{"formula": "CaMg(CO3)2 (R-3, dolomite, corrected for libration, for C-O, 873 K)", "source": "experimental", "bond length [Å]": 1.293}